Measured properties

## Pb
Experimental results
superconducting temperature: 7.19 K

## Bi2Sr2CaCu2O8 (Bi-2212)
Experimental results
superconducting temperature: 85 K